Laboratory data

By experiment, one obtains for Ag (polycrystal, wire, given as conductivity, 288 K) a resistivity of 1.59 μΩ cm. Measurements on Ho (polycrystal, 573.2 K) yield a resistivity of 134 μΩ cm. Measurements on Au (293 K) yield a resistivity of 2.42 μΩ cm. Measurements on K2P8W32O112 (ceramic, sintered, 300 K) yield a resistivity of 670 μΩ cm. Measurements on Pt0.899Ir0.101 (annealed, composition converted from wt%, 273.15 K) yield a resistivity of 24.9 μΩ cm. Measurements on Mo (bcc, 273 K) yield a resistivity of 5.17 μΩ cm. Measurements on Ni79.5Mo2.5Fe18.0 yield a resistivity of 55 μΩ cm. Measurements on Ni0.5Fe0.5 yield a resistivity of 33 μΩ cm. By experiment, one obtains for Pd (polycrystal, 1473.2 K) a resistivity of 42 μΩ cm. By experiment, one obtains for Mo (bcc, 293 K) a resistivity of 5.34 μΩ cm. Measurements on U (293 K) yield a resistivity of 32.3 μΩ cm. Measurements on Mo (bulk value) yield a resistivity of 5.5 μΩ cm.